Reported measurements

[measured] Ti2GeC (211 MAX phase, along c): linear thermal expansion coefficient = 8.6 10⁻⁶/K